Laboratory data

When PbI2 (trigonal) is measured, the heat of fusion is 22 kJ/mol. Researchers measured PbF2 (cubic) and found that its heat of fusion is 15 kJ/mol. Researchers measured GaI3 and found that its heat of fusion is 16 kJ/mol. Researchers measured As4S4 and found that its heat of fusion is 25 kJ/mol. Researchers measured BaCl2 and found that its heat of fusion is 16 kJ/mol. When Fe is measured, the heat of fusion is 14 kJ/mol. When B2S3 is measured, the heat of fusion is 48 kJ/mol. When Cd (γ) is measured, the heat of fusion is 6.2 kJ/mol. Researchers measured Mg3(PO4)2 (enthalpy term of linear Gibbs energy of fusion) and found that its heat of fusion is 121 kJ/mol. Researchers measured Mn and found that its heat of fusion is 13 kJ/mol. When V (Im-3m, bcc) is measured, the heat of fusion is 22 kJ/mol. When NH4OH (solid) is measured, the heat of fusion is 6.6 kJ/mol.